{"formula": "Ni0.494Al0.506 (δ, for Co, 1423 to 1623 K)", "source": "experimental", "diffusion prefactor D0 [cm²/s]": 0.0044}
{"formula": "Fe (α, for N, 226 to 1183 K)", "source": "experimental", "diffusion prefactor D0 [cm²/s]": 0.00488}
{"formula": "FeO1.087 (for Fe, 963 to 1283 K)", "source": "experimental", "diffusion prefactor D0 [cm²/s]": 0.014}
{"formula": "Pb (Fm-3m, fcc, self-diffusion, for Pb)", "source": "experimental", "diffusion prefactor D0 [cm²/s]": 0.28}